{"formula": "As2O3 (arsenolite)", "source": "lab-measured", "melting point [°C]": 274}
{"formula": "Nd2S3", "source": "lab-measured", "melting point [°C]": 2210}
{"formula": "WOF4", "source": "lab-measured", "melting point [°C]": 119}
{"formula": "Na2GeSe3 (congruent)", "source": "lab-measured", "melting point [°C]": 572}
{"formula": "Pt0.861Cu0.139 (5 wt% Cu)", "source": "lab-measured", "melting point [°C]": 1740}
{"formula": "P4O10 (Fdd2, orthorhombic)", "source": "lab-measured", "melting point [°C]": 569}
{"formula": "LiNbO3 (congruent composition, 48.6 mol% Li2O)", "source": "lab-measured", "melting point [°C]": 1240}
{"formula": "Cr2B", "source": "lab-measured", "melting point [°C]": 1890}
{"formula": "V17Ge31 (incongruent)", "source": "lab-measured", "melting point [°C]": 960}
{"formula": "HgSe", "source": "lab-measured", "melting point [°C]": 799}
{"formula": "ZrTiO4 (incongruent)", "source": "lab-measured", "melting point [°C]": 1880}
{"formula": "MgAl2O4 (Fd-3m, spinel)", "source": "lab-measured", "melting point [°C]": 2160}